Laboratory data

composition & method & bulk plasmon energy [eV] \\
\hline
Mg & experiment & 10.5 \\
ZrSe2 (pi plasmon only, q perpendicular to c, in the basal plane) & experiment & 3.8 \\
GeTe (crystalline) & experiment & 17.6 \\
Cu & experiment & 17.8 \\
InSb & experiment & 13 \\
SnO2 (powder, approximate value) & experiment & 18 \\
Al (film, from light emission of electron-bombarded thin film, not energy loss) & experiment & 14.9 \\
Al (film, 7.5 keV electrons transmitted through 350 A foil, multiple losses) & experiment & 14.8 \\
Si (298 K) & experiment & 17.2 \\
C (graphite) & experiment & 27 \\
YBa2Cu3O7 (valence band plasmon, q = 0.1 1/A, in the basal plane, 298 K) & experiment & 25.5 \\
CeB6 & experiment & 2 \\